In the laboratory, Ga2O3 (mostly optical gaps, may exceed electronic gap) shows an optical gap of 4.6 eV. In the laboratory, BaTiO3 (film, sputtered polycrystalline, 8 nm grain size) shows an optical gap of 3.7 eV. According to lab measurements, Te2Br (powder, diffuse reflectance) has an optical gap of 0.6 eV. According to lab measurements, CsVO3 (Pbcm, powder, indirect transition, Tauc plot) has an optical gap of 3.4 eV. In the laboratory, ZnO (film, epitaxial film, transmission and reflection) shows an optical gap of 3.3 eV. In the laboratory, Bi2O3 (β, optical absorption band edge) shows an optical gap of 2.6 eV. According to lab measurements, In2O3 (film, direct allowed, 74.3 nm thick, O2 pressure 3E-5 mbar, annealed at 360 C, Tauc plot) has an optical gap of 3.6 eV. In the laboratory, ZnO (film, wurtzite, Ga-doped (GZO), sputtered at 473 K on glass) shows an optical gap of 3.7 eV. In the laboratory, Ga2O3 (film, β, direct-transition Tauc plot, (-201)-oriented film on sapphire, UV-vis absorption) shows an optical gap of 4.9 eV. In the laboratory, ZnO (P63mc, film, wurtzite, direct, film annealed at 400 °C, Tauc) shows an optical gap of 3.2 eV. According to lab measurements, As2Se3 (amorphous, film, obliquely deposited, annealed at 160 C, fit exponent n = 0.58, optical absorption) has an optical gap of 1.8 eV. According to lab measurements, NiO (film, cubic, 1 wt% Cu-doped, direct allowed, annealed at 873 K, Tauc plot) has an optical gap of 3.4 eV. According to lab measurements, ZnBi2O6 (P42/mnm, trirutile, diffuse reflectance) has an optical gap of 1.5 eV. In the laboratory, Se (amorphous, film, vacuum deposited) shows an optical gap of 2.1 eV. In the laboratory, TiO2 (P42/mnm, rutile, indirect edge, E parallel and perpendicular to c, optical absorption edge, 298 K) shows an optical gap of 3.1 eV. In the laboratory, Cr2O3 (R-3c, corundum, assigned to O 2p-Cr 3d charge transfer, reflectance) shows an optical gap of 3.3 eV. In the laboratory, TiO2 (P42/mnm, powder, rutile, absorption onset at about 415 nm, diffuse reflectance UV-vis-NIR) shows an optical gap of 3.0 eV. In the laboratory, ZnS (film, electrodeposited, photocurrent spectroscopy) shows an optical gap of 3.6 eV. According to lab measurements, Cu3SbSe3 (film, direct, p-type, electrodeposited) has an optical gap of 1.7 eV. In the laboratory, Cr(OH)3 (film, passive film on Cr in sulfuric acid, composition approximate, photocurrent spectroscopy) shows an optical gap of 2.4 eV. In the laboratory, CdO (mostly optical gaps, may exceed electronic gap) shows an optical gap of 2.1 eV. According to lab measurements, BaMoO4 (I41/a, powder, scheelite, ball-milled 5 h at 500 rpm, crystallite size 24 nm, UV-Vis absorption) has an optical gap of 4.5 eV. In the laboratory, SnO2 (film, direct-allowed plot, 908 nm film on quartz, UV-VIS Tauc plot) shows an optical gap of 3.5 eV. In the laboratory, Ta2O5 (film, ion-beam sputtered, deposition run 7 of 9, ellipsometry and transmittance fit) shows an optical gap of 4.3 eV.